- InAs (peak value, 70 K): hole mobility (experimental) 1200 cm²/(V s)